According to lab measurements, CuInSe2 (film, solar cell absorber) has a band gap of 1.0 eV.

In the laboratory, InAs (F-43m, zincblende) shows a band gap of 0.34 eV.

According to lab measurements, S has a band gap of 2.5 eV.

In the laboratory, Bi24O31Cl10 shows a band gap of 2.8 eV.

According to lab measurements, InP (F-43m, zincblende, 300 K) has a band gap of 1.34 eV.

In the laboratory, Si (indirect, 0 K value of fit to measured temperature dependence, 0 K) shows a band gap of 1.17 eV.

In the laboratory, SrTiO3 shows a band gap of 3.1 eV.

According to lab measurements, SiC (α, indirect) has a band gap of 3.02 eV.

According to lab measurements, Ga0.5In0.5P (film, no ordering, grown at 700 C) has a band gap of 1.89 eV.

In the laboratory, SiC (P63mc, 4H, 77 K) shows a band gap of 3.29 eV.

According to lab measurements, ZnO (P63mc, wurtzite, direct, optical gap, 298 K) has a band gap of 3.37 eV.

In the laboratory, CdS (film, n-type, polycrystalline) shows a band gap of 2.3 eV.